Values from experiment

[lab-measured] Al2O3 (amorphous, film, 0.5 um PLD film on Inconel): nanoindentation hardness = 7.74 GPa
[lab-measured] Ta2O5 (amorphous, film, 500 nm thick deposited film): nanoindentation hardness = 5.3 GPa